{"formula": "GaAs (for Cu, 1073 to 1273 K)", "source": "experimental", "diffusion prefactor D0 [cm²/s]": 0.0015}
{"formula": "Co (Fm-3m, polycrystal, fcc, for Co, 1377 to 1679 K)", "source": "experimental", "diffusion prefactor D0 [cm²/s]": 0.83}
{"formula": "Ag (for Mn, 883 to 1212 K)", "source": "experimental", "diffusion prefactor D0 [cm²/s]": 4.3}
{"formula": "V0.8Nb0.2 (intrinsic diffusion coefficient, for V, 1677 to 2023 K)", "source": "experimental", "diffusion prefactor D0 [cm²/s]": 0.042}
{"formula": "Cr0.84Fe0.16 (polycrystal, for Cr, 1313 to 1673 K)", "source": "experimental", "diffusion prefactor D0 [cm²/s]": 0.376}
{"formula": "U (β, for U, 973 to 1033 K)", "source": "experimental", "diffusion prefactor D0 [cm²/s]": 0.0135}
{"formula": "Si (amorphous, film, a-Si:H, hydrogenated amorphous silicon, plasma-grown, dense, for H)", "source": "experimental", "diffusion prefactor D0 [cm²/s]": 0.011}
{"formula": "Fe (α, paramagnetic, for Fe, 1082 to 1178 K)", "source": "experimental", "diffusion prefactor D0 [cm²/s]": 1.9}
{"formula": "Cu (for Te, 822 to 1214 K)", "source": "experimental", "diffusion prefactor D0 [cm²/s]": 0.97}
{"formula": "Cu0.454Ni0.546 (polycrystal, for Cu, 1258 to 1483 K)", "source": "experimental", "diffusion prefactor D0 [cm²/s]": 2.3}
{"formula": "Ti (P63/mmc, alpha, for H, 773 to 1097 K)", "source": "experimental", "diffusion prefactor D0 [cm²/s]": 0.018}
{"formula": "Tl (for Tl, along c, 423 to 548 K)", "source": "experimental", "diffusion prefactor D0 [cm²/s]": 0.4}
{"formula": "Ca5(PO4)3OH (ceramic, hydroxyapatite, water vapour pressure below 4.0 kPa, for Sr, 1273 to 1673 K)", "source": "experimental", "diffusion prefactor D0 [cm²/s]": 41}
{"formula": "Cu0.948Zn0.052 (α-brass, for Cu, 1043 to 1193 K)", "source": "experimental", "diffusion prefactor D0 [cm²/s]": 0.086}
{"formula": "Co79Nb14B7 (amorphous, for Co)", "source": "experimental", "diffusion prefactor D0 [cm²/s]": 0.033}
{"formula": "Cu (for Ni)", "source": "experimental", "diffusion prefactor D0 [cm²/s]": 2.7}
{"formula": "Ge (electronically intrinsic, for Sb, 873 to 1193 K)", "source": "experimental", "diffusion prefactor D0 [cm²/s]": 16.7}
{"formula": "W (for B, 1173 to 1573 K)", "source": "experimental", "diffusion prefactor D0 [cm²/s]": 1.37e-05}
{"formula": "Be (α, hcp, for H, 473 to 1273 K)", "source": "experimental", "diffusion prefactor D0 [cm²/s]": 2.3e-07}
{"formula": "Pt (alloy initially 14.9 at% Ni, for Ni, 1316 to 1674 K)", "source": "experimental", "diffusion prefactor D0 [cm²/s]": 0.00078}
{"formula": "InAs (for Ge, 873 to 1173 K)", "source": "experimental", "diffusion prefactor D0 [cm²/s]": 3.75e-06}
{"formula": "Zn0.988Al0.012 (for Zn)", "source": "experimental", "diffusion prefactor D0 [cm²/s]": 0.0001}
{"formula": "ZnS (zinc pressure 1 atm, for Zn, 1213 to 1303 K)", "source": "experimental", "diffusion prefactor D0 [cm²/s]": 15000}
{"formula": "Pd (Einstein coefficient in beta-hydride, extrapolated to zero hydrogen content and zero pressure, for H, 208 to 338 K)", "source": "experimental", "diffusion prefactor D0 [cm²/s]": 0.0113}